Reported measurements

[measured] Ce (apparent moment at ordinary temperatures, for Ce): effective paramagnetic moment = 2.54 μB
[measured] HoCo2B2C (for Ho): effective paramagnetic moment = 10.5 μB
[measured] K4Cr(CN)6 (from susceptibility at 293 K, for Cr, 293 K): effective paramagnetic moment = 3.42 μB
[measured] MnCl2 (for Mn): effective paramagnetic moment = 5.7 μB
[measured] Fe0.28Pt0.72 (total moment per Fe atom, includes Pt contribution, for Fe): effective paramagnetic moment = 5.2 μB
[measured] Cs2VF6 (average over temperature range, for V, 90 to 295 K): effective paramagnetic moment = 2.03 μB
[measured] KMnBr3 (Pnma, NH4CdCl3 type, for Mn, 86 K): effective paramagnetic moment = 5.43 μB
[measured] Sm (for Sm): effective paramagnetic moment = 1.74 μB
[measured] LuTiO3 (for Ti): effective paramagnetic moment = 1.59 μB
[measured] UCu3Cr2Al7 (polycrystal, modified Curie-Weiss fit, for U): effective paramagnetic moment = 2.2 μB
[measured] Mn3Ge (P63/mmc, D0_19, composition Mn3.4Ge, for Mn): effective paramagnetic moment = 3.7 μB
[measured] YBa2Cu2.01Co0.99O7.20 (tetragonal 1-2-3, for Co): effective paramagnetic moment = 2.79 μB